Reported measurements

In the laboratory, RbSbF6 (relative to CaSnO3 source, for Sb, 4.2 K) shows an isomer shift of 2.58 mm/s.
According to lab measurements, Sb2O4 (powder, α, relative to SnO2 source; Sb(V) site, for Sb, 78 K) has an isomer shift of 0.61 mm/s.